W (298 K) | experimental | volume thermal expansion coefficient 14 10⁻⁶/K
Na (Im-3m, bcc, 85 to 290 K) | experimental | volume thermal expansion coefficient 186 10⁻⁶/K
NaAlSi3O8 (albite) | experimental | volume thermal expansion coefficient 27 10⁻⁶/K
Er (P63/mmc, hcp, 297 K) | experimental | volume thermal expansion coefficient 37 10⁻⁶/K
CaMg0.5AlSi1.5O6 (C2/c, clinopyroxene, 298 to 973 K) | experimental | volume thermal expansion coefficient 29 10⁻⁶/K
ZrMo2O8 (Pmn21, orthorhombic, 298 K) | experimental | volume thermal expansion coefficient -1.2 10⁻⁶/K
Fe2SiO4 (fayalite, 673 K) | experimental | volume thermal expansion coefficient 30 10⁻⁶/K
KIO3 (195 to 288 K) | experimental | volume thermal expansion coefficient 95 10⁻⁶/K
H3PO4 (mean over range, 78 to 195 K) | experimental | volume thermal expansion coefficient 190 10⁻⁶/K